NH4Al(SO4)2(H2O)12 was studied experimentally, and its melting point equals 94 °C.
K2GeTe4 was studied experimentally, and its melting point equals 405 °C.
KI (cubic) was studied experimentally, and its melting point equals 686 °C.
HfB2 (hexagonal) was studied experimentally, and its melting point equals 3370 °C.
As measured, YCo5 (P6/mmm, CaCu5 type) is found to have a melting point of 1360 °C.
Ne (solid) was studied experimentally, and its melting point equals -249 °C.
As measured, NH4SCN (monoclinic) is found to have a melting point of 150 °C.
Cu (freezing point, IPTS-68 scale) was studied experimentally, and its melting point equals 1080 °C.
As measured, Al2O3 (sapphire) is found to have a melting point of 2050 °C.
As measured, FeAs is found to have a melting point of 1030 °C.
As measured, HfC is found to have a melting point of 3930 °C.
As measured, NiS2 (Pa-3, vaesite, incongruent, syntectic melting to two liquids) is found to have a melting point of 1010 °C.
CoO was studied experimentally, and its melting point equals 1800 °C.
Cr7C3 (incongruent (peritectic)) was studied experimentally, and its melting point equals 1780 °C.
As measured, NdCl3(H2O)6 is found to have a melting point of 124 °C.
CsGaCl4 was studied experimentally, and its melting point equals 365 °C.
Y2O3 (cubic) was studied experimentally, and its melting point equals 2440 °C.
Ca3B2O6 was studied experimentally, and its melting point equals 1480 °C.
MnSb (P63/mmc, NiAs type) was studied experimentally, and its melting point equals 809 °C.
As measured, CsThF5 (congruent) is found to have a melting point of 839 °C.
N2O (Pa-3) was studied experimentally, and its melting point equals -91 °C.
As measured, SrB6 (Pm-3m, CaB6 type) is found to have a melting point of 2240 °C.
VCl2 (CdI2 type) was studied experimentally, and its melting point equals 1350 °C.
Cu2GeTe3 (diamond type, congruent) was studied experimentally, and its melting point equals 504 °C.